- MgAl2O4 (normal spinel, 298 K): standard entropy (experimental) 19.26 cal/(mol K)
- AlN (298 K): standard entropy (experimental) 4.816 cal/(mol K)
- Cu2S (298 K): standard entropy (experimental) 28.5 cal/(mol K)
- BeO (298 K): standard entropy (experimental) 3.4 cal/(mol K)
- Au(OH)3 (precipitated, 298.15 K): standard entropy (experimental) 45.3 cal/(mol K)
- Ce (298 K): standard entropy (experimental) 16.6 cal/(mol K)
- PdS2 (298 K): standard entropy (experimental) 21 cal/(mol K)
- FeV2O4 (298 K): standard entropy (experimental) 37.5 cal/(mol K)
- Sm (298 K): standard entropy (experimental) 16.62 cal/(mol K)
- NiSe2 (Pa-3, powder, pyrite, 298.15 K): standard entropy (experimental) 24.74 cal/(mol K)
- K2Si2O5 (298 K): standard entropy (experimental) 43.5 cal/(mol K)
- CoO (298 K): standard entropy (experimental) 12.63 cal/(mol K)
- NiAl (Pm-3m, CsCl type, 298 K): standard entropy (experimental) 12.93 cal/(mol K)
- CaMg2 (P63/mmc, MgZn2 type, 298 K): standard entropy (experimental) 24.53 cal/(mol K)
- Pb2CO4 (basic carbonate PbO.PbCO3, 298 K): standard entropy (experimental) 48.8 cal/(mol K)
- UO2SO4(H2O)3 (298 K): standard entropy (experimental) 63 cal/(mol K)
- CuFe2O4 (298 K): standard entropy (experimental) 35.076 cal/(mol K)
- MoS2 (298 K): standard entropy (experimental) 15.2 cal/(mol K)
- FePO4(H2O)2 (strengite, 298 K): standard entropy (experimental) 40.93 cal/(mol K)
- GaSb (298 K): standard entropy (experimental) 18.48 cal/(mol K)
- Ti (P63/mmc, α, 298 K): standard entropy (experimental) 7.33 cal/(mol K)
- Eu2O3 (298 K): standard entropy (experimental) 35 cal/(mol K)
- SnO (298 K): standard entropy (experimental) 13.5 cal/(mol K)
- MgSO4(H2O)1 (crystalline, 298 K): standard entropy (experimental) 30.2 cal/(mol K)